compound, source, superconducting temperature [K]
"Tc (P63/mmc, hcp)", lab-measured, 7.7
NbC (cubic), lab-measured, 12
PbGd0.2Mo6S8 (Chevrel), lab-measured, 14.4
YC2, lab-measured, 4
DyBa2Cu3O7 (average of several reports), lab-measured, 91.8
"YBa2Cu3O7 (film, oxygen content 7-δ, δ not stated; unirradiated epitaxial film)", lab-measured, 90
"Bi2Sr2CaCu2O8 (film, Bi-2212, underdoped)", lab-measured, 74
Nb (unshocked specimen), lab-measured, 9.18
"Nb3Ge (amorphous, film)", lab-measured, 3.6
B2Ru3Th (CaCu5 type), lab-measured, 1.79
UPt3 (P-3m1), lab-measured, 0.58
"Bi2Sr2CaCu2O8 (maximum Tc, with excess oxygen x)", lab-measured, 94
"NbN0.7C0.3 (Fm-3m, NaCl type)", lab-measured, 18
In, lab-measured, 3.416
"Nb0.757Ge0.243 (Pm-3n, film, A15, onset)", lab-measured, 20.1
"HgBa2Ca2Cu3O8 (P4/mmm, approximate maximum value)", lab-measured, 133